Laboratory data

By experiment, one obtains for VO1.24 (cubic, 0 K) a cohesive energy of 6.1941 eV per atom.

Measurements on Cs (sublimation enthalpy) yield a cohesive energy of 0.82 eV per atom.

By experiment, one obtains for Mn a cohesive energy of 2.98 eV per atom.

Measurements on Ca yield a cohesive energy of 1.8 eV per atom.

Measurements on Au (sublimation energy) yield a cohesive energy of 3.65 eV per atom.

Measurements on ZrH2 yield a cohesive energy of 4.19 eV per atom.

By experiment, one obtains for Zr (heat of sublimation to atoms) a cohesive energy of 6.3 eV per atom.

Measurements on O (solid, heat of atomization of solid at melting point) yield a cohesive energy of 2.6 eV per atom.

By experiment, one obtains for V (tabulated as surface binding energy, taken equal to cohesive energy) a cohesive energy of 5.31 eV per atom.

Measurements on FeO (Fm-3m, B1) yield a cohesive energy of 4.85 eV per atom.

By experiment, one obtains for Ga (0 K) a cohesive energy of 2.78 eV per atom.

By experiment, one obtains for Au a cohesive energy of 4 eV per atom.

Measurements on Be (P63/mmc, hcp) yield a cohesive energy of 3.32 eV per atom.

Measurements on Pd (standard enthalpy of sublimation) yield a cohesive energy of 3.908 eV per atom.

Measurements on Kr (solid) yield a cohesive energy of 0.122 eV per atom.

Measurements on Cs (Im-3m, bcc) yield a cohesive energy of 0.804 eV per atom.

Measurements on TlCl yield a cohesive energy of 2.6 eV per atom.

By experiment, one obtains for AlP (F-43m, zincblende) a cohesive energy of 4.21 eV per atom.

By experiment, one obtains for Ti (from enthalpy values) a cohesive energy of 4.9 eV per atom.

By experiment, one obtains for Cr (heat of sublimation) a cohesive energy of 4.1196 eV per atom.

By experiment, one obtains for Cs (heat of sublimation) a cohesive energy of 0.81004 eV per atom.

By experiment, one obtains for W (Im-3m, bcc, sublimation enthalpy at 298 K, 298 K) a cohesive energy of 8.73 eV per atom.

Measurements on Bi (sublimation enthalpy to monatomic gas at 298 K, 298 K) yield a cohesive energy of 2.0598 eV per atom.

Measurements on RuO2 yield a cohesive energy of 5.02 eV per atom.